Laboratory data

Task: give the experimental result for CaF2 (Fm-3m, fluorite, Hill average of single-crystal constants, 298 K).
Answer: Poisson's ratio 0.284

Task: give the experimental result for SiO2 (amorphous, fused silica, derived from Young's modulus and compressibility, 298 K).
Answer: Poisson's ratio 0.176

Q: What Poisson's ratio has been measured for K (quasi-isotropic, 298 K)?
A: 0.3874.

Q: What Poisson's ratio has been measured for Al2O3 (ceramic, corundum, 99.5% alumina substrate)?
A: 0.22.

Q: What Poisson's ratio has been measured for (Mg0.91Fe0.081)2SiO4 (olivine, Hill average of single-crystal constants, 298 K)?
A: 0.245.

Q: What Poisson's ratio has been measured for NbC0.97 (used for 600 C calculation)?
A: 0.21.

Q: What Poisson's ratio has been measured for Ti (hcp)?
A: 0.36.

Task: give the experimental result for Ge (Fd-3m, diamond, along [100], 300 K).
Answer: Poisson's ratio 0.27

Task: give the experimental result for BaSO4 (barite, isotropic polycrystalline average).
Answer: Poisson's ratio 0.31

Q: What Poisson's ratio has been measured for KMgF3 (Pm-3m, cubic perovskite, Hill average of single-crystal elastic constants, 298 K)?
A: 0.234.

Task: give the experimental result for AgBr.
Answer: Poisson's ratio 0.399

Task: give the experimental result for Cu0.706Zn0.294 (polycrystal, 293 K).
Answer: Poisson's ratio 0.35

Task: give the experimental result for ZnS (polycrystal, multispectral grade, 293 K).
Answer: Poisson's ratio 0.32

Q: What Poisson's ratio has been measured for CdTe (F-43m, zincblende)?
A: 0.41.

Q: What Poisson's ratio has been measured for NaF (adiabatic, Hill average of single-crystal elastic constants, 298 K)?
A: 0.233.

Q: What Poisson's ratio has been measured for TiC (298 K)?
A: 0.24.

Q: What Poisson's ratio has been measured for Ti (polycrystal, 99.0% Ti, annealed bar)?
A: 0.34.

Task: give the experimental result for GaN (298 K).
Answer: Poisson's ratio 0.183

Q: What Poisson's ratio has been measured for SiC (ceramic, sintered, approximate typical value, density 3.1 g/cm3)?
A: 0.16.

Q: What Poisson's ratio has been measured for Al (approximate value)?
A: 0.33.

Task: give the experimental result for Al (polycrystal, >99.5% pure, annealed, 298 K).
Answer: Poisson's ratio 0.33

Q: What Poisson's ratio has been measured for B4C (ceramic, hot-pressed, 97% purity, about 99% dense, unstressed, 298 K)?
A: 0.187.

Task: give the experimental result for BeO (ceramic, 99.5% BeO, specific gravity 2.88).
Answer: Poisson's ratio 0.29

Task: give the experimental result for NaCl (Fm-3m, halite).
Answer: Poisson's ratio 0.25